Values from experiment

## Zn (highest-purity specimen, 600 K)
Measured results
thermal conductivity: 110 W/(m K)

## W (773 K)
Measured results
thermal conductivity: 130 W/(m K)